Reported measurements

As measured, Kr (solid, 80 K) is found to have a volume thermal expansion coefficient of 1073 10⁻⁶/K. As measured, Fe3O4 (magnetite) is found to have a volume thermal expansion coefficient of 29 10⁻⁶/K. As measured, KBr (Fm-3m, B1, 273 to 298 K) is found to have a volume thermal expansion coefficient of 112 10⁻⁶/K. FeTiO3 (R-3, ilmenite, mean, heating to 1050 C) was studied experimentally, and its volume thermal expansion coefficient equals 30 10⁻⁶/K. As measured, Mg2SiO4 (Fd-3m, ringwoodite, 293 to 973 K) is found to have a volume thermal expansion coefficient of 30.7 10⁻⁶/K. As measured, Mg0.9Fe0.1SiO3 (perovskite, 250 to 373 K) is found to have a volume thermal expansion coefficient of 18.9 10⁻⁶/K. As measured, Rb (bcc, solid near melting point) is found to have a volume thermal expansion coefficient of 270 10⁻⁶/K. Ca2MgSi2O7 (akermanite, 673 K) was studied experimentally, and its volume thermal expansion coefficient equals 30 10⁻⁶/K.